Reported measurements

Experiment gives Ba2FeSbO6 (P63/mmc, hexagonal BaTiO3 type) a unit cell of a = 5.76 Å.